Values from experiment

## Cd2Bi2O4I2 (for Cd-I)
Experimental results
bond length: 3.5 Å